Laboratory data

composition, source, heat of fusion [kJ/mol]
CrCl2, measured, 37
Sb, measured, 20.9
Ca2B2O5 (β), measured, 100.79
Rb (bcc), measured, 2.2
CsI3, measured, 25.1
K2SiO3, measured, 50.23
"Au (Fm-3m, fcc)", measured, 12
Eu, measured, 8.36
Al (932 K), measured, 10.75
V2O5, measured, 64
Rh, measured, 26.59
Co(NO3)2(H2O)6, measured, 41.4
"Mo (Im-3m, bcc)", measured, 39.1
NaClO3 (cubic), measured, 22.1
"CdBr2 (R-3m, C19)", measured, 33.35
HgBr2, measured, 17.9
CoSi2, measured, 100.2
Y, measured, 11.42
Rb (cubic), measured, 2.26
K (bcc), measured, 2.4
NbCl5, measured, 35.15
NaNO3, measured, 15.06
Pu, measured, 2.82
Nb, measured, 27.56
Na2Si2O5 (β), measured, 33.8
NaCl, measured, 30
NiSi (orthorhombic), measured, 43
Na2Si2O5, measured, 35.6
Tm, measured, 16.7
BaF2, measured, 23.36
Cl2 (solid), measured, 6.406
W, measured, 46.9